Values from experiment

Experiment gives Zr2SnC (P63/mmc, theoretical density from lattice parameters) a density of 7.2 g/cm³.